| formula | Young's modulus [GPa], experimental |
|---|---|
| ZrB2 | 470 |
| Al2O3 (ceramic, engineering ceramic, density 3.8 g/cm3) | 407 |
| Fe3O4 (magnetite, approximate, stated as similar to steel, 298 K) | 210 |
| Nb (773 K) | 89.6 |
| Be (polycrystal, commercial sheet) | 293 |
| SiO2 (P3221, α-quartz) | 95 |
| BN (F-43m, cubic, 298 K) | 850 |
| Al2O3 (hexagonal) | 400 |